Values from experiment

[lab-measured] Au4Cr (atomically ordered by heat treatment): magnetic order = antiferromagnetic
[lab-measured] DyMnSi (P4/nmm, PbFCl type): magnetic order = antiferromagnetic
[lab-measured] Ce (P63/mmc, β (dhcp)): magnetic order = antiferromagnetic
[lab-measured] CeFeO3 (Pnma, with weak ferromagnetic moment): magnetic order = antiferromagnetic
[lab-measured] Ce2Sn5 (Ce2Sn5 type): magnetic order = antiferromagnetic
[lab-measured] UFe4P12: magnetic order = ferromagnetic
[lab-measured] CrSBr (monolayer, exfoliated monolayer): magnetic order = ferromagnetic
[lab-measured] NiF2 (tetragonal, canted): magnetic order = antiferromagnetic
[lab-measured] Er (ferromagnetic cone + helix, below 19 K): magnetic order = ferromagnetic
[lab-measured] CoBr2 (hexagonal): magnetic order = antiferromagnetic
[lab-measured] GdBa2Cu3O6 (rare-earth sublattice, for Gd): magnetic order = antiferromagnetic
[lab-measured] Gd3I3C: magnetic order = antiferromagnetic
[lab-measured] La(Fe0.80Al0.20)13 (amorphous): magnetic order = ferromagnetic
[lab-measured] Ni(NO3)2(H2O)2 (metamagnet): magnetic order = antiferromagnetic
[lab-measured] DyPt2Al3 (Cmmm, YPt2Al3 type): magnetic order = ferromagnetic
[lab-measured] Y2Ni17: magnetic order = ferromagnetic
[lab-measured] K2CuF4 (I4/mmm, K2NiF4 type): magnetic order = ferromagnetic
[lab-measured] CeCoGe3 (I4mm, BaNiSn3 type, collinear, below about 18 K in zero field): magnetic order = antiferromagnetic
[lab-measured] Ho(OH)3: magnetic order = ferromagnetic
[lab-measured] NiO: magnetic order = antiferromagnetic
[lab-measured] NdCrO3 (orthorhombic perovskite): magnetic order = antiferromagnetic
[lab-measured] CoO (type 2 ordering): magnetic order = antiferromagnetic
[lab-measured] KCoF3 (cubic perovskite): magnetic order = antiferromagnetic
[lab-measured] Ni0.5Mn0.5 (polycrystal, annealed): magnetic order = antiferromagnetic